Reported measurements

## NiBr2 (Wechselstruktur (alternating CdCl2/CdI2 layer stacking), hexagonal cell with Z = 3)
Measured results
unit cell: c = 18.24 Å

## Ti0.230Ni0.270Ga0.500 (298 K)
Measured results
unit cell: a = 11.87 Å

## HoLaS3 (CeTmS3 type, monoclinic, angle is gamma)
Measured results
unit cell: a = 11.12 Å, b = 21.32 Å, c = 3.99 Å

## Cd (P63/mmc, hcp, 293 K)
Measured results
unit cell: a = 2.97 Å, c = 5.61 Å

## NH3 (P213, cubic, 77 K)
Measured results
unit cell: a = 5.08 Å

## Tb (293 K)
Measured results
unit cell: a = 3.6 Å, c = 5.69 Å

## K6Mo7O24(H2O)4
Measured results
unit cell: a = 8.13 Å, b = 35.61 Å, c = 10.34 Å

## MoO3(H2O)0.5 (monoclinic)
Measured results
unit cell: a = 9.66 Å, b = 3.71 Å, c = 7.09 Å

## Ag8SnSe6 (orthorhombic)
Measured results
unit cell: b = 7.83 Å

## Sr (γ, cI2, above 605 °C)
Measured results
unit cell: a = 4.87 Å

## Ca9SrCO3(PO4)6 (H5_7 type)
Measured results
unit cell: a = 9.45 Å, c = 6.9 Å

## CdS (P63mc, wurtzite)
Measured results
unit cell: a = 4.14 Å, c = 6.72 Å

## KCo(Au(CN)2)3 (P312, trigonal, 298 K)
Measured results
unit cell: a = 6.83 Å, c = 7.81 Å

## Nd1.1Fe3CoB4 ((Fe,Co)-B sublattice subcell of composite structure, 298 K)
Measured results
unit cell: c = 3.87 Å

## BaSi (CrB type)
Measured results
unit cell: a = 5.04 Å, b = 11.97 Å, c = 4.14 Å

## CuFe2O4 (tetragonal spinel)
Measured results
unit cell: a = 8.22 Å, c = 8.7 Å

## InLa3Sn0.5Se7 (hexagonal)
Measured results
unit cell: a = 10.65 Å

## Li6P6O18(H2O)5 (triclinic)
Measured results
unit cell: a = 9.49 Å, b = 8.07 Å, c = 7.81 Å

## V (99.972% V, 293 K)
Measured results
unit cell: a = 3.02 Å

## Li0.45NbO2 (powder, hexagonal)
Measured results
unit cell: a = 2.92 Å, c = 10.46 Å

## Cr7C3 (orthorhombic)
Measured results
unit cell: a = 4.53 Å, b = 7.01 Å, c = 12.14 Å

## UPd2Si2 (I4/mmm, ThCr2Si2 type)
Measured results
unit cell: a = 4.1 Å, c = 10.05 Å

## Ba(Sc0.5Os0.5)O3 (perovskite, (NH4)3FeF6 structure)
Measured results
unit cell: a = 8.15 Å

## Ag2Te (silver telluride I, cubic, Z=2)
Measured results
unit cell: a = 5.29 Å